Reported measurements

NiS (P63/mmc, B8 (NiAs type), coincides with semiconductor-metal transition, stoichiometric) by measurement -> Néel temperature 265 K
Lu2Fe17 (P63/mmc, Th2Ni17 type, incommensurate helimagnetic below TN, ferromagnetic below 130 K) by measurement -> Néel temperature 274 K
CuCl0.67Br0.33LaNb2O7 by measurement -> Néel temperature 17 K
NdRu2Al10 (approximate; highest of three successive transitions, zero field) by measurement -> Néel temperature 2.4 K
Na2CoGeO4 (approximate) by measurement -> Néel temperature 3.5 K
CuF2(H2O)2 by measurement -> Néel temperature 11 K
Mg0.98Cr2O3.98 by measurement -> Néel temperature 12 K
CoSb (P63/mmc, NiAs type) by measurement -> Néel temperature 40 K
Ba6Mn4CuO15 (powder, approximate) by measurement -> Néel temperature 6 K
GdCuSn (P63/mmc, CaIn2 type) by measurement -> Néel temperature 24 K
Ag0.33V2O5 (β) by measurement -> Néel temperature 24 K
Dy (P63/mmc, hcp, spiral order) by measurement -> Néel temperature 179 K